In the laboratory, YbC2 (I4/mmm, CaC2 type, along c) shows a unit cell of c = 6.109 Å.

According to lab measurements, CaMg(CO3)2 (R-3, dolomite, natural, Ca1.001Mg0.986Fe0.010Mn0.002) has a unit cell of a = 4.804 Å, c = 16.006 Å.

In the laboratory, Ti1.156S2 (R-3m, 48-layer rhombohedral) shows a unit cell of a = 3.42 Å, c = 137.7 Å.

According to lab measurements, YbSe (Fm-3m, NaCl type, 298 K) has a unit cell of a = 5.932 Å.

According to lab measurements, BaHBr (P4/nmm, PbFCl type) has a unit cell of a = 4.564 Å, c = 7.418 Å.

In the laboratory, CaMgSi2O6 (diopside) shows a unit cell of a = 9.73 Å, b = 8.91 Å, c = 5.25 Å.

In the laboratory, La0.75Sr0.25CoO3 (R-3c, ceramic, rhombohedral perovskite, nominal composition, oxygen content 3-delta not determined) shows a unit cell of a = 5.396 Å, c = 13.294 Å.

According to lab measurements, Bi2Te3 has a unit cell of a = 4.35 Å.

In the laboratory, Bi3Se4 (R-3m, rhombohedral, related to tetradymite, hexagonal axes) shows a unit cell of a = 4.23 Å, c = 40.5 Å.

In the laboratory, Er2O2CO3 (I4/mmm) shows a unit cell of a = 3.92 Å, c = 12.75 Å.

According to lab measurements, Ag2HgI4 (I-4, β) has a unit cell of a = 6.33 Å, c = 12.624 Å.

According to lab measurements, Al4Ce (orthorhombic) has a unit cell of a = 4.395 Å.

In the laboratory, Li2CaUF8 (I-4m2, scheelite-type) shows a unit cell of a = 5.229 Å, c = 11.013 Å.

In the laboratory, MgIn2S4 (Fd-3m, spinel) shows a unit cell of a = 10.687 Å.

In the laboratory, Ni (Im-3m, film, bcc, epitaxial on GaAs(001), grown at 170 K, for GaAs(001)) shows a unit cell of a = 2.82 Å.

In the laboratory, K2CuCl4(H2O)2 (P42/mnm, mitscherlichite, artificial material) shows a unit cell of a = 7.47 Å, c = 7.9 Å.